In the laboratory, Ba0.995Ce0.005Ti0.99875O3 (ceramic, perovskite, at 1 kHz, conventionally sintered, nominal composition) shows a ferroelectric Curie temperature of 133 °C.

According to lab measurements, Bi3TiNbO9 (ceramic) has a ferroelectric Curie temperature of 940 °C.

According to lab measurements, K0.465Na0.465Li0.07NbO3 (ceramic) has a ferroelectric Curie temperature of 460 °C.

In the laboratory, PbSc0.5Ta0.5O3 (film, sputtered on Si) shows a ferroelectric Curie temperature of 10 °C.

According to lab measurements, BaTiO3 (perovskite, cubic to tetragonal transition, on cooling) has a ferroelectric Curie temperature of 130 °C.

According to lab measurements, Bi0.5K0.5TiO3 (ceramic, approximate) has a ferroelectric Curie temperature of 380 °C.

In the laboratory, BaTiO3 (cubic-tetragonal transition) shows a ferroelectric Curie temperature of 120 °C.

According to lab measurements, SrBi2Ta2O9 (ceramic, temperature of permittivity maximum) has a ferroelectric Curie temperature of 302 °C.

In the laboratory, PbZr0.1Ti0.9O3 (ceramic) shows a ferroelectric Curie temperature of 470 °C.

According to lab measurements, KTa0.61Nb0.39O3 has a ferroelectric Curie temperature of 21 °C.